Values from experiment

LiNbO3 (at 1064 nm, trigonal, d31, congruent) by measurement -> second-harmonic coefficient 4.6 pm/V